Measured properties

As measured, KAlSiO4 (at 589 nm, synthetic, orthorhombic, least principal value) is found to have a refractive index of 1.5. KAl2Si3BO10(OH)2 (at 589 nm, boromuscovite, 2M1 and 1M polytype mixture, greatest principal value) was studied experimentally, and its refractive index equals 1.6. As measured, (NH4)3HfF7 (at 589 nm) is found to have a refractive index of 1.4. CaAl2Si4O12(H2O)3.5 (at 589 nm, leonhardite, partially dehydrated natural laumontite, least principal value) was studied experimentally, and its refractive index equals 1.5.